Measured properties

compound	static permittivity (measured)
Bi0.95Ce0.05NbO4 (ceramic, microwave)	46.4
ZrSiO4 (I41/amd, zircon, at high radio frequency, along c)	12.6
CuBr (γ, 298 K)	7.9
SiO2 (amorphous, fused silica, at 220 GHz)	4
Mg4Nb1.5Ta0.5O9 (ceramic, at microwave frequency)	11.9
HfO2 (film, approximate, gate dielectric)	20
CsI (Pm-3m, CsCl structure, at 1.6 kHz, 298 K)	6.31
TiO2 (10^4 to 10^7 Hz, along c, 298 K)	170
Nd0.5Li0.5TiO3 (ceramic, at microwave frequency)	80
KH2PO4 (at 10 MHz, along c, 298 K)	20.2
Sm2MgTiO6 (ceramic, at 10 GHz)	25
AgBr (cubic, at 1 MHz, 300 K)	13.1
Ba4.5Sm9Ti18O54 (ceramic, at 1 MHz, randomly oriented grains)	81
K0.474Na0.455Li0.052Nb0.948Sb0.052O3 (ceramic)	1380
CaMg(CO3)2 (R-3, dolomite, at radio frequencies, along c)	6.11
ZrSiO4 (I41/amd, zircon)	12.5
Ta2O5 (film, hexagonal, approximate, epitaxial on ruthenium electrode)	50
Y3Fe5O12 (Ia-3d, garnet, approximate value)	17
BaTiO3 (point group 4mm, in the basal plane)	2000
Ba0.4Sr0.6La4Ti4O15 (ceramic, microwave frequency)	45.4
Pb(Zr0.53Ti0.47)O3 (film, clamped eps33, sputtered polycrystalline film on Si)	200
Pb0.5Ca0.5Fe0.5Ta0.5O3 (ceramic, cubic perovskite, microwave frequency, 3.8% porosity, sintered at 1200 C)	84
NH4IO3 (at 1 kHz, 299 K)	30
SiC (hexagonal)	10.2